Values from experiment

composition & method & unit cell \\
\hline
VO2 (P4/ncc, VO2 (A_L)) & experiment & c = 7.68 Å \\
Zn3(PS4)2 (cubic) & experiment & a = 12.95 Å \\
PtAs2 (cubic) & experiment & a = 5.967 Å \\
Ag4Pb12Fe4Sb20S48 (baiamareite, monoclinic) & experiment & a = 8.715 Å, b = 12.737 Å, c = 19.35 Å \\
KTiOAsO4 & experiment & b = 6.572 Å \\
RbF (Fm-3m, rock-salt) & experiment & a = 5.66 Å \\
NiSO4(H2O)6 (powder, retgersite (tetragonal, α)) & experiment & a = 6.79 Å, c = 18.286 Å \\
Pb7S2Br10 & experiment & a = 12.3 Å, c = 4.33 Å \\
PbTeO3 (plumbotellurite, α, orthorhombic) & experiment & a = 8.423 Å, b = 13.739 Å, c = 9.199 Å \\
V2O3 (R-3c, corundum, 298 K) & experiment & c = 14.002 Å \\
TlPb58As97S204 (dekatriasartorite) & experiment & a = 54.576 Å, b = 7.895 Å, c = 20.102 Å \\
PbWO4 (tetragonal) & experiment & a = 5.451 Å, c = 12.034 Å \\
(NH4)3Zn2V(PO4)2(HPO4)2 & experiment & a = 20.977 Å, b = 5.274 Å, c = 15.406 Å \\
NaAlSiO4 (high-temperature carnegieite, cubic) & experiment & a = 7.3 Å \\
UO3 (ε, triclinic) & experiment & b = 3.841 Å, c = 4.165 Å \\
Fe2(FeO)4(BO3)2 (ludwigite type) & experiment & a = 9.44 Å, b = 12.26 Å, c = 3.065 Å \\
SrCl2 (Fm-3m, fluorite type) & experiment & a = 6.977 Å \\
Tm3Ni7B2 (P63/mmc, 298 K) & experiment & a = 5.013 Å \\
La0.85Na0.15MnO3 (polycrystal, rhombohedral, 298 K) & experiment & a = 5.499 Å, c = 13.342 Å \\
FeS (P63/mmc, NiAs type (B8)) & experiment & a = 3.45 Å, c = 5.81 Å \\
NbC (cubic) & experiment & a = 4.462 Å \\
Al4Ba (tetragonal) & experiment & a = 4.539 Å, c = 11.17 Å \\
PbHfS3 (orthorhombic) & experiment & b = 3.739 Å \\
TlFe4Sb12 (filled skutterudite) & experiment & a = 9.197 Å \\
KAlSi2O6 (cubic leucite, high-temperature phase, above 325 C) & experiment & a = 13.4 Å \\
PrBa2Cu3O6.98 (orthorhombic, 10 K) & experiment & a = 3.863 Å, b = 3.918 Å, c = 11.65 Å \\
CuSO4 (chalcocyanite) & experiment & a = 6.698 Å, b = 8.396 Å, c = 4.829 Å \\
La0.5Lu0.5C2 (hexagonal) & experiment & a = 5.78 Å, c = 8.32 Å \\
Cd0.37Mn0.63S (Fm-3m, NaCl type, phase-boundary composition at 1390 C) & experiment & a = 5.307 Å \\
Mg2SiO4 (forsterite, 298 K) & experiment & a = 4.752 Å, b = 10.192 Å, c = 5.978 Å \\
Pr0.67Sr0.33MnO3 (pseudocubic perovskite cell, bulk) & experiment & a = 3.866 Å \\
CsRb2PdF5 (P4/mbm, tetragonal) & experiment & a = 7.579 Å, c = 6.455 Å \\